Experimental results

| formula | unit cell, experimental |
|---|---|
| Cu0.5Mg0.5Cd0.6Zn0.4TiO4 (Fd-3m, powder, spinel) | a = 8.605 Å |
| ErBa2Cu3O6 (tetragonal, oxygen content approximately 6) | a = 3.85 Å, c = 11.79 Å |
| YbGaCuO4 (R-3m, (1,1)-type) | a = 3.459 Å |
| CoMn2O4 (tetragonal spinel) | a = 8.1 Å |
| BaAl2(CO3)2(OH)4(H2O) (dresserite) | a = 9.27 Å, b = 16.83 Å, c = 5.63 Å |
| SrNdMnO4 (I4/mmm, K2NiF4 type) | a = 3.777 Å, c = 12.96 Å |
| InAlZn7O10 (R-3m, (1,7)-type) | a = 3.263 Å, c = 72.24 Å |
| CrPO4(H2O)6 (monoclinic) | a = 23.473 Å, b = 6.89 Å, c = 9.882 Å |
| KCl (Fm-3m, sylvite, rock salt, 298 K) | a = 6.293 Å |
| Rb3Sb (Fd-3m, Cs3Sb type) | a = 8.84 Å |
| CuGa0.5In0.5Se2 (F-43m, film, sphalerite, cubic sphalerite subcell, spray pyrolysis) | a = 5.73 Å |
| Mg1.8Fe0.2SiO4 (Fd-3m, ringwoodite, hydrous, 0.93 wt% H2O, approximate composition Fo90) | a = 8.094 Å |
| Cr (polycrystal, sintered electrolytic Cr, 333.15 K) | a = 2.886 Å |
| Ho2PbS4 (orthorhombic) | a = 11.89 Å, b = 14.25 Å, c = 4.01 Å |
| CsPbBr3 (film, orthorhombic perovskite) | a = 8.205 Å, b = 11.694 Å, c = 8.268 Å |
| (NH4)2PdCl4 (P4/mmm, K2PtCl4 type) | a = 7.21 Å, c = 4.26 Å |
| Nb3Fe2 (Fd-3m, Ti2Ni type) | a = 11.262 Å |
| Sb (R-3m, A7, 78 K) | a = 4.301 Å, c = 11.232 Å |
| Nb0.753Ga0.247 (annealed 2 hours at 800 C) | a = 5.173 Å |
| Cu2CdGeS4 (wurtz-stannite, 300 K) | a = 7.692 Å, b = 6.555 Å, c = 6.299 Å |
| PrRe2 (P63/mmc, MgZn2 type (C14)) | a = 5.336 Å, c = 8.805 Å |
| Co(ClO4)2(H2O)6 (pseudohexagonal cell) | a = 15.52 Å, c = 5.26 Å |
| Al3(UO2)4(PO4)4(OH)5(H2O)5 (triangulite) | a = 10.39 Å, b = 10.56 Å, c = 10.6 Å |
| Ag12S3Se3SnTe (triclinic) | a = 7.851 Å, b = 7.196 Å, c = 6.296 Å |
| Ru2Ge3 (P-4c2, Ru2Sn3 type, high-temperature, 1073 K) | a = 5.739 Å, c = 9.952 Å |
| Rb3P3O9(H2O) | a = 10.24 Å, b = 7.778 Å, c = 7.813 Å |
| CsCaF3 (perovskite type) | a = 4.522 Å |
| ScCo3B2 (P6/mmm, 298 K) | a = 4.889 Å |
| Ta6Br15 (Ia-3d) | a = 21.29 Å |
| PbS (Fm-3m, galena) | a = 5.914 Å |
| Mn1.03CoGe0.97 (powder, TiNiSi type, 298 K) | a = 5.939 Å, b = 3.831 Å, c = 7.063 Å |
| MgIn2Se4 (R3m) | a = 4.03 Å, c = 39.7 Å |